Task: give the experimental result for Bi0.257Sb0.743 (polycrystal, solid-solution grain in air-cooled alloy, composition from hardness calibration curve, 298 K).
Answer: microindentation hardness 92 kgf/mm²

Task: give the experimental result for MoB2 (P6/mmm, AlB2 type).
Answer: microindentation hardness 1200 kgf/mm²

Task: give the experimental result for Si3N4.
Answer: microindentation hardness 2000 kgf/mm²

Task: give the experimental result for GeSe (polycrystal).
Answer: microindentation hardness 86 kgf/mm²

Task: give the experimental result for NdB4.
Answer: microindentation hardness 1953 kgf/mm²

Task: give the experimental result for TiN0.83 (load 100 g).
Answer: microindentation hardness 1730 kgf/mm²

Q: What microindentation hardness has been measured for VC (NaCl type)?
A: 2100 kgf/mm².

Q: What microindentation hardness has been measured for ZnGeP2?
A: 980 kgf/mm².